Values from experiment

## Ir3La7 (D10_2)
Experimental results
superconducting temperature: 2.24 K

## Bi2Sr2CaCu2O8 (Bi-2212, approximate, transition midpoint, annealed at 745 C in 0.3 mbar O2)
Experimental results
superconducting temperature: 59 K

## TlSr2.4Er0.6Cu2O7 (P4/mmm, 1212, zero resistance)
Experimental results
superconducting temperature: 71 K

## La1.85Sr0.15CuO4 (polycrystal, zero-resistivity point, approximate, nominal composition with unspecified oxygen deficiency)
Experimental results
superconducting temperature: 34 K

## NbO
Experimental results
superconducting temperature: 1.25 K

## YbBa2Cu3O7 (Yb-123, highest reported, oxygen content 7-δ)
Experimental results
superconducting temperature: 89 K

## (Nd0.7Ce0.1Sr0.2)2CuO4 (ceramic, T*, oxygen content 4-y)
Experimental results
superconducting temperature: 23 K

## NbC0.83 (Nb6C5 superstructure, ordered)
Experimental results
superconducting temperature: 8.3 K

## YBa2Cu4O8 (onset)
Experimental results
superconducting temperature: 81 K

## Ir0.1Zr0.9
Experimental results
superconducting temperature: 5.5 K

## YBa2Cu3O6.7 (ceramic, approximate, oxygen-deficient plateau)
Experimental results
superconducting temperature: 60 K

## Tl0.5Pb0.5Sr2Ca2Cu3O9 (P4/mmm, approximate maximum value)
Experimental results
superconducting temperature: 120 K

## Rb3C60 (onset, approximate)
Experimental results
superconducting temperature: 30 K

## MnU6 (MnU6 type)
Experimental results
superconducting temperature: 2.32 K

## Li2Mo6S8 (hR15 (Mo6PbS8))
Experimental results
superconducting temperature: 4.2 K

## LaFePO (approximate value)
Experimental results
superconducting temperature: 6 K